[experimental] Ag7GeSe5I (cubic, calculated from X-ray cell, 250 K): density = 6.694 g/cm³
[experimental] ReBr3 (monoclinic, 298 K): density = 6.1 g/cm³
[experimental] Fe (Im-3m, bcc, 293 K): density = 7.84 g/cm³
[experimental] W (1273 K): density = 19 g/cm³
[experimental] ZrN (Fm-3m, B1, calculated from X-ray lattice constant): density = 7.369 g/cm³
[experimental] MoO3(H2O) (P-1, triclinic): density = 3.4 g/cm³
[experimental] Bi (hexagonal, 293 K): density = 9.8 g/cm³
[experimental] Ca2Al2SiO7 (P-421m, gehlenite): density = 3.04 g/cm³
[experimental] MgHPO4(H2O)7 (monoclinic): density = 1.73 g/cm³
[experimental] Ca3Fe2(SiO4)1.15(OH)7.4 (hydroandradite, given as specific gravity): density = 3.16 g/cm³
[experimental] Pt (listed as specific gravity): density = 21.45 g/cm³
[experimental] CoSO4(H2O)7 (given as relative density, 298 K): density = 1.948 g/cm³
[experimental] NH4CNS (monoclinic): density = 1.31 g/cm³
[experimental] SiC (ceramic, sintered and HIP-densified, 98% SiC, zero porosity): density = 3.19 g/cm³
[experimental] Pt0.5517Rh0.4483 (composition converted from weight percent): density = 17.62 g/cm³
[experimental] Ga (β-Ga, 251 K): density = 6.23 g/cm³
[experimental] Cs2ZnGe3S8 (calculated from X-ray cell): density = 3.468 g/cm³
[experimental] Na0.84Ca0.16Al1.16Si2.84O8 (plagioclase): density = 2.64 g/cm³
[experimental] NaAuF4 (I4/mcm, powder, KBrF4 type, X-ray density): density = 5.88 g/cm³
[experimental] CoTe (P63/mmc, B8): density = 8.77 g/cm³
[experimental] Lu2Co17 (P63/mmc, Th2Ni17 type, X-ray density): density = 9.29 g/cm³
[experimental] Br2 (solid, 265.84 K): density = 4.073 g/cm³
[experimental] AlN (ceramic, hot-pressed, 99% dense, 298 K): density = 3.23 g/cm³
[experimental] SiB4 (R-3m, boron-carbide type, 300 K): density = 2.41 g/cm³